Laboratory data

MoB by measurement -> microindentation hardness 1570 kgf/mm²
NbB by measurement -> microindentation hardness 2200 kgf/mm²
NbC (fcc) by measurement -> microindentation hardness 2400 kgf/mm²
Al0.474Mg0.526 (polycrystal, γ, 50 g load) by measurement -> microindentation hardness 226 kgf/mm²
AgI (F-43m, zinc blende (γ), 10 g load) by measurement -> microindentation hardness 6.5 kgf/mm²
AgInTe2 by measurement -> microindentation hardness 190 kgf/mm²
TiN by measurement -> microindentation hardness 2000 kgf/mm²
NbC0.47 (hexagonal, load 50 g) by measurement -> microindentation hardness 2000 kgf/mm²
TiC0.95 (carbide phase in Co-cemented carbide) by measurement -> microindentation hardness 2550 kgf/mm²
Fe0.94Ge0.06 (α solid solution, heat treated at 1000 C) by measurement -> microindentation hardness 175 kgf/mm²
Mo2C (50-100 g load) by measurement -> microindentation hardness 1600 kgf/mm²
NbC (Fm-3m, B1, 50 g load) by measurement -> microindentation hardness 2400 kgf/mm²